Reported measurements

- TiO2 (film, polycrystalline, chemical bath deposited, 2.0 M precursors): band gap (experimental) 3.36 eV
- KTiNbO5 (powder): band gap (experimental) 3.6 eV
- CuAlTe2 (I-42d, chalcopyrite, direct, 298 K): band gap (experimental) 2.06 eV
- FeY6Si2Se14 (hexagonal): band gap (experimental) 1.1 eV
- Ru2Si3 (tetragonal, high-temperature phase, above 1200 K, high-temperature resistivity): band gap (experimental) 0.44 eV
- Si (amorphous, film, hydrogenated a-Si:H): band gap (experimental) 1.7 eV
- Cu2FeSnS4 (film, p-type, grown by SILAR): band gap (experimental) 1.5 eV
- K3Sb (α): band gap (experimental) 1.1 eV
- SrTiO3 (Pm-3m, cubic perovskite, indirect, approximate): band gap (experimental) 3.3 eV
- Sb2S3 (stibnite): band gap (experimental) 1.72 eV
- CdTe (direct, approximate value): band gap (experimental) 1.5 eV
- CdSb (Pbca, orthorhombic): band gap (experimental) 0.56 eV